Laboratory data

AlAs ((110) face, AlAs grown on GaAs, with GaAs, GaAs's edge is higher) by measurement -> size of the valence band offset 0.55 eV
Al0.9Ga0.1As (with GaAs) by measurement -> size of the valence band offset 0.5 eV
Ge (p-Ge on N,P-GaAs, with GaAs) by measurement -> size of the valence band offset 0.55 eV
Si (amorphous, film, unhydrogenated evaporated a-Si with a-Ge, with Ge) by measurement -> size of the valence band offset 0 eV
SiO2 (interface without intralayer, with Si, Si's edge is higher) by measurement -> size of the valence band offset 4.9 eV
MoS2 (atomically thin van der Waals heterostructure, with MoTe2) by measurement -> size of the valence band offset 0.9 eV
InSb (unstrained, derived from optical data, with InAs) by measurement -> size of the valence band offset 0.61 eV
AlSb (with InAs, AlSb's edge is higher) by measurement -> size of the valence band offset 0.18 eV
CdTe (Sn is alpha-Sn, with Sn, Sn's edge is higher) by measurement -> size of the valence band offset 1 eV
HfO2 (film, n-type GaN, after annealing at 650 C, with GaN) by measurement -> size of the valence band offset 0.3 eV
GaAs (film, (100) face, strained GaAs on InAs substrate, type II, with InAs, GaAs's edge is higher) by measurement -> size of the valence band offset 0.16 eV
AlSb (AlSb grown on GaSb, with GaSb) by measurement -> size of the valence band offset 0.42 eV
MoSe2 (between bilayer and monolayer of the same compound, lateral homojunction, with MoSe2) by measurement -> size of the valence band offset 0.43 eV
CdS (Ge overlayer on f substrate, with Ge, Ge's edge is higher) by measurement -> size of the valence band offset 1.8 eV
Al2O3 (film, MBD and ECR plasma oxidation Al2O3, with Al0.3Ga0.7N) by measurement -> size of the valence band offset 0.8 eV
SiO2 (amorphous, film, (001) face, face is that of the Si substrate, with Si, Si's edge is higher) by measurement -> size of the valence band offset 4.5 eV